| Crystal | Eg (eV) |
|---|---|
| SrPt3P | 0 |
| BaPt4Ge12 | 0 |